Reported measurements

composition	linear thermal expansion coefficient (measured) [10⁻⁶/K]
Au (mean from room temperature to an upper limit between 100 and 390 C)	14
SiO2 (amorphous, sol-gel silica, 273 to 573 K)	0.57
PrSn3 (293 K)	18.2
KF (Fm-3m, rocksalt, 293 K)	31.2
Pd (283 K)	11.78
Ni (mean, from total elongation 0-100 °C, 273 to 373 K)	13
Ho	10.7
SiO2 (quartz (trigonal), along c, 298 K)	7.45
InN	4
Si (high resistivity)	2.5
SiC (along c)	3.74
LiSrAlF6 (P-31c, Cr3+-doped laser crystal, in the basal plane, 298 K)	18
Mn (β)	43
Mn3GaN (Pm-3m, perovskite, mean, antiferromagnetic state below the transition)	4.5
SiO2 (quartz, 293 to 473 K)	14
W (recommended value, 293 K)	4.5
LiGaSiO4 (polycrystal, crystallized from glass, 8 h at 950 C)	6.8
C (pyrolytic carbon, along c, 293 K)	25
PuC (300 to 1053 K)	10.7
BaB6 (Pm-3m, CaB6 type, mean value)	6.8
Pt0.899Ir0.101 (10 wt% Ir alloy, 293 to 373 K)	8.9
YBa2Cu3O7	13.4
Pb5(PO4)3F (β, monoclinic apatite, along b, 1123 to 1173 K)	39
Ge (diamond)	5.8